Reported measurements

[measured] KSeCN: density = 2.347 g/cm³